Laboratory data

- MnV2O6: melting point (experimental) 805 °C
- K2B4O7: melting point (experimental) 815 °C